[experimental] Ca2Zn(AsO4)2(H2O)2 (zincroselite): unit cell = a = 5.832 Å, b = 12.889 Å, c = 5.644 Å
[experimental] Ca5(PO4)3OH (apatite): unit cell = a = 9.421 Å, c = 6.882 Å
[experimental] GeAs2 (orthorhombic): unit cell = c = 14.739 Å
[experimental] Cs3TaO4 (face-centered cubic): unit cell = a = 9.29 Å
[experimental] Ca9.4(SiO4)3(SO4)3Cl0.8 (chlorellestadite, hexagonal, CaCl2-deficient): unit cell = a = 9.561 Å
[experimental] Y (P63/mmc, α, hcp, 298 K): unit cell = a = 3.645 Å, c = 5.731 Å
[experimental] Zr0.7Nb0.3Ni2Ga (Fm-3m, powder, Heusler, 300 K): unit cell = a = 6.037 Å
[experimental] DyC82 (film, simple cubic, isomer I, endohedral fullerene Dy@C82): unit cell = a = 15.78 Å
[experimental] SiO2 (fibrous silica, SiS2 type): unit cell = a = 8.36 Å, b = 5.16 Å, c = 4.72 Å
[experimental] Ce2O3 (P-3m1, A-type hexagonal, along c): unit cell = c = 6.057 Å
[experimental] Li0.5Mn0.25Ga2.25O4 (spinel-type, cubic, 1:3 octahedral cation order): unit cell = a = 8.248 Å
[experimental] NaPu2(PO4)3 (powder, NZP type (β), rhombohedral): unit cell = a = 9.109 Å, c = 23.84 Å
[experimental] Al3Ni2 (hexagonal): unit cell = c = 4.88 Å
[experimental] Co (Fm-3m, γ (β), face-centered cubic, high-temperature form, stable above about 417 C): unit cell = a = 3.544 Å
[experimental] CoFeAlO4 (Fd-3m, spinel): unit cell = a = 8.26 Å
[experimental] Nb0.478Zr0.262Ta0.260 (bcc, as cast): unit cell = a = 3.35 Å